Reported measurements

| composition | size of the conduction band offset [eV], lab-measured |
|---|---|
| In0.53Ga0.47As (approximate, lattice-matched heterojunction, with In0.52Al0.48As, In0.52Al0.48As's edge is higher) | 0.5 |
| Si (crystalline Si with deposited Al2O3 film, from photon-induced charge trapping, with Al2O3) | 2 |
| Gd2O3 (electron-beam evaporated Gd2O3, with GaN, Gd2O3's edge is higher) | 1.4 |
| Al0.48In0.52As (with InP, Al0.48In0.52As's edge is higher, 300 K) | 0.3 |
| GaN (with SiO2) | 3.2 |
| SiO2 (with Si, SiO2's edge is higher) | 3.2 |
| Si ((111) face, average value, with SrF2) | 1.8 |
| Al2O3 (film, (100) face, ALD film on S-passivated n-GaAs, with GaAs, Al2O3's edge is higher) | 2.1 |